Values from experiment

[measured] Fe2O3 (R-3c, hematite (α)): density = 5.3 g/cm³
[measured] BeO (ceramic, typical specific gravity): density = 3 g/cm³
[measured] CsIn(SO4)2(H2O)12: density = 2.2 g/cm³
[measured] CdPd(CN)6 (cubic Prussian blue analog): density = 1.9 g/cm³
[measured] CuS (P63/mmc, covellite, specific gravity of natural mineral): density = 4.6 g/cm³
[measured] CeSi2 (tetragonal): density = 5.5 g/cm³
[measured] Pb3O4 (P42/mbc, minium): density = 9.1 g/cm³
[measured] CrS: density = 4.1 g/cm³
[measured] LiNbO3 (trigonal 3m): density = 4.6 g/cm³
[measured] BeO (ceramic, theoretical full density): density = 3 g/cm³
[measured] LiAlSi2O6 (spodumene, typical value for natural gem crystals): density = 3.2 g/cm³
[measured] CuFeS2 (I-42d, chalcopyrite, from specific gravity): density = 4.2 g/cm³
[measured] Mn5(AsO3OH)2(AsO4)2(H2O)10 (geigerite, given as specific gravity): density = 3 g/cm³
[measured] Na2Al2Si3O10(H2O)2 (Fdd2, natrolite): density = 2.2 g/cm³
[measured] Zr3Al: density = 6 g/cm³
[measured] SiO2 (γ-tridymite (low-temperature form)): density = 2.3 g/cm³
[measured] CuO (tenorite): density = 6.5 g/cm³
[measured] NiSiF6(H2O)6 (298 K): density = 2.1 g/cm³
[measured] Mg2SiO4 (Pnma, olivine): density = 3.2 g/cm³
[measured] Fe3(PO4)2(H2O)4 (ludlamite): density = 3.2 g/cm³
[measured] Nd3Ni13B2 (P6/mmm, hexagonal): density = 8.4 g/cm³
[measured] Mg2(PO4)F (wagnerite, 298 K): density = 3.1 g/cm³
[measured] MgF2 (P42/mnm, sellaite): density = 3.1 g/cm³
[measured] Ti0.73V0.27 (bcc): density = 4.9 g/cm³